Measured properties

composition	heat capacity (lab-measured) [J/(mol K)]
CuO (298 K)	42.2
Mn (298 K)	26.32
Be (311 K)	17.3
CdS (P63mc, wurtzite, 298 K)	48.7
CuCl (α, 298.15 K)	52.528
UO3(H2O) (Pbca, β, 298.15 K)	117.3
Fe2O3 (R-3c, corundum structure, 300 K)	105.6
Pt (Fm-3m, fcc, 298 K)	25.85
Sb2Te3 (298.15 K)	128.7
TiO2 (P42/mnm, rutile, 300 K)	55.29
Nb (298.15 K)	24.6
GeO2 (cII (low-temperature form), 298.15 K)	50.166